Laboratory data

NH4Br (at 589 nm, solid, cubic) was studied experimentally, and its refractive index equals 1.7.
As measured, GaF3 (R-3c, at 589 nm) is found to have a refractive index of 1.5.